Measured properties

compound, source, Young's modulus [GPa]
"AlN (sample density 3.03 g/cm3, 1673 K)", measured, 275.57
"SiC (ceramic, α, sintered, 97% dense, 298 K)", measured, 385
Ti3AlC2, measured, 306
InAs (polycrystal), measured, 76
Al, measured, 75.2
LiCaAlF6, measured, 96
"Pb (Fm-3m, fcc)", measured, 23.5
"Al (fcc, computed from single-crystal elastic constants, along [111])", measured, 75.4
"SiC (ceramic, typical structural ceramic, 298 K)", measured, 480
"Ti0.47V0.53 (polycrystal, β (bcc), VRH average of measured single-crystal constants)", measured, 100.9
"Si3N4 (ceramic, sintered, density 3.24 g/cm3)", measured, 320
"C (amorphous, film, diamond-like carbon, sputtered at room temperature, 400 W, on Al)", measured, 68.1